Experimental results

Experiments find that Ca has a Grüneisen parameter of 1.3.

Experiments find that Er (close-packed) has a Grüneisen parameter of 1.

Experiment gives Dy2O3 (Ia-3, polycrystal, Mn2O3 type, 298 K) a Grüneisen parameter of 1.214.

Experiment gives Cd (at normal volume (V/V0 = 1)) a Grüneisen parameter of 2.27.

Experiments find that NaCl (Fm-3m, rocksalt, low-temperature limit) has a Grüneisen parameter of 1.06.

Experiment gives BAs (300 K) a Grüneisen parameter of 0.84.

Experiment gives BaF2 (Fm-3m, fluorite, thermodynamic, from thermal expansion, compressibility and specific heat) a Grüneisen parameter of 1.57.

Experiments find that Sn (293 K) has a Grüneisen parameter of 2.11.

Experiment gives GaP (high-temperature value) a Grüneisen parameter of 0.76.

Experiment gives Mo (293 K) a Grüneisen parameter of 1.57.

Experiments find that N2 (Pa-3, α, 8 K) has a Grüneisen parameter of 1.7.

Experiment gives V2O3 (R-3c, α-Al2O3 type (trigonal), from Hill average bulk modulus, 298 K) a Grüneisen parameter of 1.61.

Experiment gives Se (83 to 293 K) a Grüneisen parameter of 1.

Experiments find that NaCl (230 K) has a Grüneisen parameter of 1.57.

Experiment gives Fe2O3 a Grüneisen parameter of 1.99.

Experiment gives Ta (293 K) a Grüneisen parameter of 1.75.

Experiment gives CsBr (Pm-3m, CsCl structure, low-temperature limit (T to 0 K)) a Grüneisen parameter of 1.9.

Experiment gives Mg1.8Fe0.2SiO4 (olivine, 1500 K) a Grüneisen parameter of 1.06.

Experiments find that KCl (Fm-3m, NaCl structure, low-temperature limit (T to 0 K)) has a Grüneisen parameter of 0.32.

Experiments find that Cu has a Grüneisen parameter of 1.99.

Experiment gives Au a Grüneisen parameter of 2.6.

Experiment gives Au (derived from expansion, compressibility and heat capacity) a Grüneisen parameter of 3.03.

Experiments find that NaI (Fm-3m, rock salt, thermodynamic, 295 K) has a Grüneisen parameter of 1.715.

Experiments find that Mg2SiO4 (forsterite, principal value, approximate, along c, 300 K) has a Grüneisen parameter of 1.2.